[measured] Na (sublimation enthalpy, standard state): cohesive energy = 108 kJ/mol